Values from experiment

| formula | core-level binding energy [eV], experimental |
|---|---|
| Eu2O3 (4f, ionization energy from vacuum level, main peak, for Eu) | 14.9 |
| Pd(NH3)4Cl2 (3d5/2, for Pd) | 338.4 |
| K2GeF6 (3p3/2, for Ge) | 129.2 |
| Au (4f7/2, calibration reference, for Au) | 83.95 |
| WO3 (powder, 4f7/2, W6+ component, N,S co-doped, for W) | 35.7 |
| NiSO4 (2p, C 1s = 285.0 eV reference, for S) | 169.4 |
| YBa2Cu3O7 (ceramic, orthorhombic, O 1s, lower-energy peak, etched surface under Au film, for O) | 529.6 |
| B (B 1s, B-B bonding site, bulk boron with oxidized surface, for B) | 188.26 |
| Gd2O3 (film, 1s, Gd-O component, for O) | 530.9 |
| Cu0.9Pd0.1 (3p1/2, for Pd) | 559.7 |
| CdF2 (3d5/2, for Cd) | 405.9 |
| Na2S2O4 (1s, for Na) | 1071.2 |
| Eu (5p3/2, for Eu) | 18.1 |
| C3N4 (powder, graphitic, 1s, sp2 carbon in N=C-N, for C, 298 K) | 287.9 |
| PbS (Fm-3m, galena, S 2p3/2, referenced to Au 4f7/2 at 84.0 eV, for S) | 160.7 |
| SrMn0.98Fe0.02O3 (P63/mmc, powder, hexagonal, 2p3/2, Mn3+ component, for Mn) | 642.1 |
| ZnSe (Zn 3d, for Zn) | 10.65 |
| YBa2Cu3O7 (powder, 3d3/2, surface contaminated, for Ba) | 794.6 |
| C59N (dimer (C59N)2 heterofullerene, 1s, for N) | 400.7 |
| Ti (Ti 2p3/2, for Ti) | 453.8 |
| Bi2WO6 (powder, orthorhombic, 4f7/2, calcined powder containing biomass carbon, for W) | 34.93 |
| FeS (S 2p, C 1s reference 285 eV, for S) | 162.8 |
| Co2O3 (Co 2p3/2, for Co) | 779.2 |
| Ni (3s, for Ni) | 112 |
| Pb (5d5/2, for Pb) | 17.7 |
| LaMnO3.15 (powder, perovskite, 3d5/2, C 1s at 284.8 eV, for La, 298 K) | 834.7 |
| PbTiO3 (4f7/2, for Pb) | 138 |
| ZnS (2p3/2, for Zn) | 1022.4 |
| Pd (3p3/2, for Pd) | 532.2 |
| SnO2 (4p, for Sn) | 90 |
| Se (3d5/2, for Se) | 55.7 |
| CuO (O 1s, referenced to adventitious C 1s at 284.6 eV, for O) | 530.3 |